Experimental results

HgBa2Ca2Cu3O8 (P4/mmm, HBCCO-1223, partly Tl-substituted, excess oxygen, 298 K) was studied experimentally, and its unit cell equals a = 3.85 Å, c = 15.816 Å.
MnO2 (ramsdellite) was studied experimentally, and its unit cell equals b = 9.27 Å.
FeTa2O6 (P42/mnm, tapiolite (trirutile)) was studied experimentally, and its unit cell equals a = 4.754 Å, c = 9.228 Å.
As measured, Ho6Pb2Se11 (orthorhombic) is found to have a unit cell of a = 4.056 Å.
As measured, RuAsTe (arsenopyrite type, 298 K) is found to have a unit cell of c = 6.41 Å.
As measured, AlN (film, hexagonal, single-crystal film) is found to have a unit cell of a = 3.112 Å, c = 4.982 Å.
LaMn1.9Fe0.1Si2 (I4/mmm, ThCr2Si2 type) was studied experimentally, and its unit cell equals a = 4.109 Å, c = 10.603 Å.
As measured, LuBaCo4O7 (P63mc, hexagonal, swedenborgite type, 298 K) is found to have a unit cell of a = 6.263 Å, c = 10.225 Å.
Cu2S (hexagonal chalcocite (β)) was studied experimentally, and its unit cell equals a = 3.961 Å, c = 6.722 Å.
Lu (α, hP2, 298 K) was studied experimentally, and its unit cell equals a = 3.505 Å, c = 5.549 Å.
ZrO2 (monoclinic, 1313 K) was studied experimentally, and its unit cell equals a = 5.191 Å, b = 5.212 Å, c = 5.39 Å.
Tl2AgBi(NO2)6 (J2_1 or related) was studied experimentally, and its unit cell equals a = 11.08 Å.
As measured, VPt (AuCd type) is found to have a unit cell of a = 2.69 Å, c = 4.41 Å.
NiFe2O4 (Fd-3m, powder, cubic spinel) was studied experimentally, and its unit cell equals a = 8.35 Å.
As measured, V2NbSn (Pm-3n, polycrystal, beta-W type) is found to have a unit cell of a = 5.115 Å.
As measured, Ni5(OH)8.7Cl1.3 (nickel hydroxychloride V, green cobalt hydroxybromide type, disordered interlayer, mean composition) is found to have a unit cell of a = 3.05 Å.
CeAl11O18 (P63/mmc) was studied experimentally, and its unit cell equals a = 5.558 Å, c = 22.012 Å.
As measured, CaLa2S4 is found to have a unit cell of a = 8.686 Å.
CaO (face-centred cubic) was studied experimentally, and its unit cell equals a = 4.797 Å.
As measured, NaCoF3 (GdFeO3 type) is found to have a unit cell of a = 5.42 Å, b = 5.603 Å, c = 7.793 Å.
As measured, Y2Ba4Cu7O14.6 (Y247, orthorhombic) is found to have a unit cell of a = 3.851 Å, b = 3.869 Å, c = 50.29 Å.
As measured, Nb0.25Ti0.75 (Im-3m, polycrystal, bcc, cold-worked wire, quenched from 1100 C) is found to have a unit cell of a = 3.282 Å.
As measured, Ca10(PO4)6Cl2 (powder, apatite) is found to have a unit cell of a = 9.63 Å, c = 6.81 Å.
As measured, MnBr2(H2O)4 (P21/n setting) is found to have a unit cell of a = 11.668 Å, b = 9.824 Å, c = 6.316 Å.